Mg (P63/mmc, hcp) by measurement -> work function 3.64 eV